Measured properties

Ti0.7263Nb0.2041Ta0.0349Zr0.0346 (Im-3m, β (bcc), composition converted from wt%) was studied experimentally, and its elastic constant C11 equals 128 GPa.

As measured, Cu3Au (cubic, adiabatic, 298 K) is found to have an elastic constant C11 of 191 GPa.

GaP (F-43m, cubic ZnS structure) was studied experimentally, and its elastic constant C11 equals 141 GPa.

As measured, Mo0.93Re0.07 (Im-3m, bcc, 300 K) is found to have an elastic constant C11 of 466 GPa.

As measured, W (cubic, 297 K) is found to have an elastic constant C11 of 522 GPa.

As measured, GaAs (adiabatic, 298 K) is found to have an elastic constant C11 of 119 GPa.

PbTe (302 K) was studied experimentally, and its elastic constant C11 equals 107 GPa.

KCl (sylvite, 298 K) was studied experimentally, and its elastic constant C11 equals 41 GPa.

As measured, ZnS (P63mc, wurtzite, 298 K) is found to have an elastic constant C11 of 124 GPa.

Mg (hexagonal, 298 K) was studied experimentally, and its elastic constant C11 equals 59 GPa.

As measured, Ni (cubic) is found to have an elastic constant C11 of 246 GPa.

Mo (cubic, adiabatic, 298 K) was studied experimentally, and its elastic constant C11 equals 441 GPa.

As measured, Bi2Mn4O10 (mullite-type, 298 K) is found to have an elastic constant C11 of 160 GPa.

As measured, KI (fcc, adiabatic, 300 K) is found to have an elastic constant C11 of 27 GPa.

As measured, Y3Fe5O12 (Ia-3d, garnet, adiabatic, 298 K) is found to have an elastic constant C11 of 269 GPa.

As measured, NaCl (cubic) is found to have an elastic constant C11 of 50 GPa.

AlN (hexagonal, extracted by fitting measured SAW data) was studied experimentally, and its elastic constant C11 equals 390 GPa.

As measured, RbAl(SeO4)2(H2O)12 (alum) is found to have an elastic constant C11 of 24 GPa.

Zr0.9021Mo0.0979 (Im-3m, bcc, 300 K) was studied experimentally, and its elastic constant C11 equals 119 GPa.

As measured, BaF2 (cubic, 298 K) is found to have an elastic constant C11 of 91 GPa.

KAl3Si3O10(OH)2 (muscovite mica) was studied experimentally, and its elastic constant C11 equals 178 GPa.

Sn (Fd-3m, gray tin, 300 K) was studied experimentally, and its elastic constant C11 equals 69 GPa.

Nb (bcc) was studied experimentally, and its elastic constant C11 equals 246 GPa.

As measured, AlN (P63mc, wurtzite) is found to have an elastic constant C11 of 402 GPa.